Laboratory data

NpP (Fm-3m, NaCl type) by measurement -> Curie-Weiss temperature 125 K
Ce5Rh3 (Pu5Rh3 type, for Ce) by measurement -> Curie-Weiss temperature -45 K
NiGa2S4 by measurement -> Curie-Weiss temperature -80 K
GdNiGe2 (Cmcm, CeNiSi2 type) by measurement -> Curie-Weiss temperature -33 K
VI2(H2O)6 (82 to 290 K) by measurement -> Curie-Weiss temperature 0 K
MnTiO3 (II, high-pressure modification) by measurement -> Curie-Weiss temperature -175 K
TbB2 (P6/mmm, polycrystal, AlB2 type) by measurement -> Curie-Weiss temperature 151 K
Au0.88Fe0.12 (quenched spin-glass alloy, Curie-Weiss fit just above T0) by measurement -> Curie-Weiss temperature 38 K
Ba4Ir3O10 (monoclinic, along a, 100 to 350 K) by measurement -> Curie-Weiss temperature -766 K
Y0.5Ca0.5BaCo4O7 (P63mc, swedenborgite type) by measurement -> Curie-Weiss temperature -2200 K
CeHg (Pm-3m, CsCl type) by measurement -> Curie-Weiss temperature -32 K
Co0.70Ni0.30Al (Curie-Weiss fit with temperature-independent term) by measurement -> Curie-Weiss temperature -180 K
SmOs4Sb12 (Im-3, filled skutterudite) by measurement -> Curie-Weiss temperature -0.99 K
TiBe1.7Cu0.3 (fit between 35 and 120 K) by measurement -> Curie-Weiss temperature 16 K
EuHg3 (P63/mmc, MgCd3 type) by measurement -> Curie-Weiss temperature -69 K
CoVO3 (ilmenite type, triclinic, corrected for atomic diamagnetism) by measurement -> Curie-Weiss temperature -22 K
Fe2F5(H2O)2 (Curie-Weiss fit 200-250 K) by measurement -> Curie-Weiss temperature -179 K
La0.9Sr1.1CoO4 (powder, K2NiF4 type, Curie-Weiss fit above 600 K) by measurement -> Curie-Weiss temperature -450 K
Ho0.44Au0.56 (amorphous) by measurement -> Curie-Weiss temperature 24 K
MnS (fcc lattice of Mn ions) by measurement -> Curie-Weiss temperature -528 K
NiS2 (Pa-3, pyrite type) by measurement -> Curie-Weiss temperature -1500 K
MgMnGaO4 (spinel) by measurement -> Curie-Weiss temperature -112 K
Nd (in the basal plane) by measurement -> Curie-Weiss temperature -11 K
Cs2NaCeCl6 (fit for 3.2-27 K) by measurement -> Curie-Weiss temperature -1.4 K
FeAl2O4 (Fd-3m, spinel) by measurement -> Curie-Weiss temperature -76 K
TmP (Fm-3m, NaCl type) by measurement -> Curie-Weiss temperature 0 K
Pr2PdSi3 by measurement -> Curie-Weiss temperature 8 K
LaMnO3 (O-orthorhombic, fit above Jahn-Teller transition near 750 K) by measurement -> Curie-Weiss temperature 177 K
FeSO4 by measurement -> Curie-Weiss temperature -31 K
FeAs1.94Se0.06 by measurement -> Curie-Weiss temperature -206 K
Nd0.7Ca0.3CoO3 (perovskite) by measurement -> Curie-Weiss temperature -340 K
DyBi (Fm-3m, NaCl type) by measurement -> Curie-Weiss temperature -30 K